Laboratory data

[measured] Ni15Cu65Ge20 (β-Mn type): unit cell = a = 6.272 Å
[measured] NdCo4P8Ge4 (Im-3, filled skutterudite): unit cell = a = 7.908 Å
[measured] SmMnO3 (GdFeO3 type, Pbnm setting): unit cell = a = 5.358 Å, c = 7.461 Å
[measured] La0.9Ba0.1Mn0.9Ti0.1O3 (orthorhombic perovskite, 293 K): unit cell = a = 5.618 Å, b = 7.798 Å, c = 5.571 Å
[measured] LiNiVO4 (spinel): unit cell = a = 8.21 Å
[measured] TiAl2 (I41/amd, r-TiAl2, HfGa2 type): unit cell = a = 3.971 Å, c = 24.313 Å
[measured] (NH3OH)ClO4 (solid, orthorhombic): unit cell = a = 7.52 Å, b = 7.14 Å, c = 15.99 Å
[measured] Pb2P2S6 (monoclinic): unit cell = b = 7.464 Å
[measured] TiAl3 (I4/mmm): unit cell = a = 3.846 Å, c = 8.607 Å
[measured] Mg (hcp, 298 K): unit cell = a = 3.209 Å, c = 5.21 Å
[measured] Na6Zr3Si9O27 (P63/mcm): unit cell = a = 11.59 Å, c = 9.955 Å
[measured] KMn8O16 (powder, cryptomelane, monoclinic, natural K-deficient sample with minor Na, Ca, Al): unit cell = a = 9.974 Å, b = 2.863 Å, c = 9.693 Å
[measured] NiSe2 (Pa-3, penroseite): unit cell = a = 5.991 Å
[measured] KAu4Sn2 (I-4c2, tetragonal): unit cell = a = 8.847 Å, c = 8.178 Å
[measured] Nd6CdGe2S14 (rhombohedral): unit cell = c = 5.757 Å
[measured] Zn0.853Mn2.147O3.922 (tetragonally distorted spinel, face-centred spinel-type cell, oxygen-deficient): unit cell = a = 8.11 Å
[measured] LiBr (Fm-3m, NaCl structure, 299 K): unit cell = a = 5.501 Å
[measured] MoFeSi (P63/mmc, MgZn2 type): unit cell = a = 4.751 Å, c = 7.662 Å
[measured] PbTe (Fm-3m, film, NaCl type, on BaF2(111), grown under laser and lamp irradiation): unit cell = a = 6.468 Å
[measured] Tb0.35Dy0.45Er0.2Co2 (Fd-3m, MgCu2 type): unit cell = a = 7.188 Å
[measured] MgO (Fm-3m, rocksalt): unit cell = a = 4.22 Å
[measured] YbBa2Cu3O6.71 (orthorhombic, as prepared under 1 atm O2): unit cell = a = 3.799 Å, b = 3.873 Å, c = 11.65 Å
[measured] Zr6Ni16Si7 (Fm-3m, G phase, Mg6Mn23 type): unit cell = a = 11.47 Å
[measured] Cr5B3: unit cell = c = 10.188 Å